Reported measurements

By experiment, one obtains for Si3N4 (ceramic, hot-pressed NC-132, with sintering additive, uncorroded) a Young's modulus of 313 GPa.
By experiment, one obtains for Al (Fm-3m, fcc, 99.5% purity) a Young's modulus of 72 GPa.
By experiment, one obtains for SiO2 (film, sputtered, 400 nm thick) a Young's modulus of 92 GPa.
By experiment, one obtains for Cr0.80Al0.20N (film, magnetron sputtered coating, Poisson's ratio 0.25 assumed) a Young's modulus of 344 GPa.